[experimental] TaB (orthorhombic, theoretical density): density = 14 g/cm³
[experimental] NaCa2Al5Si5O20(H2O)6 (thomsonite): density = 2.4 g/cm³